Reported measurements

[measured] KTiOAsO4 (orthorhombic, unclamped, along a): static permittivity = 12
[measured] ZnS (P63mc, wurtzite): static permittivity = 8.1
[measured] BaLa3Ti2NbO12 (ceramic, at microwave frequency): static permittivity = 42.4
[measured] Sr3ZnNb2O9 (ceramic, at microwave frequency): static permittivity = 40
[measured] SiO2 (eps11, at 94 GHz, along a, 298 K): static permittivity = 4.42
[measured] Y2Ba0.7Sr0.3Cu0.5Zn0.5O5 (ceramic, microwave frequency): static permittivity = 16.5
[measured] PbTi0.4116Zr0.5194V0.049Cd0.01W0.01O3 (ceramic, poled, constant stress, along poling axis, along c): static permittivity = 510
[measured] CdS (hexagonal, point group 6mm, constant stress, along c): static permittivity = 10.3
[measured] ZnS (F-43m, zincblende): static permittivity = 8.1
[measured] K0.5Na0.5NbO3 (ceramic, orthorhombic perovskite, at 1 kHz, 92% dense, 298 K): static permittivity = 400
[measured] KClO3 (powder, at 63 MHz, powder value converted to compact solid, 291 K): static permittivity = 5.05
[measured] Y2BaCu0.75Zn0.25O5 (Pnma, ceramic, microwave frequency): static permittivity = 14
[measured] ZrO2 (film, inkjet-printed sol-gel film, at 20 Hz, approximate): static permittivity = 23
[measured] Sr0.7Nd0.3Al0.35Ta0.35Ga0.3O3 (cubic perovskite, at 10 kHz, 90 K): static permittivity = 16
[measured] KNbO3 (orthorhombic perovskite, clamped, along a, 295 K): static permittivity = 34
[measured] Ca10(PO4)6(OH)2 (ceramic, spark plasma sintered, 99.4% dense): static permittivity = 8.9
[measured] (Ba0.8Sr0.2)4.2Sm9.2Ti18O54 (ceramic, at microwave frequency): static permittivity = 82.3
[measured] (NH4)2Cd2(SO4)3 (at 10 kHz, 298 K): static permittivity = 10
[measured] MgWO4 (tensor component 11, 5 to 500 kHz, along x1 axis, 298 K): static permittivity = 18
[measured] Pb3O4: static permittivity = 17.8
[measured] BaMgF4 (at 100 MHz, along b, 298 K): static permittivity = 14
[measured] BN (polycrystal, hexagonal, pyrolytic, in the basal plane, 300 K): static permittivity = 7.04
[measured] TlI (low temperature): static permittivity = 21
[measured] Na0.02Ca0.98Al1.98Si2.02O8 (plagioclase, radio frequency, natural sample): static permittivity = 7.14